Reported measurements

compound, source, exciton binding energy [eV]
"ZnO (P63mc, wurtzite, C exciton, vapor-grown)", measured, 0.0563
"CuAl0.2Ga0.8Se2 (A exciton, 10 K)", measured, 0.03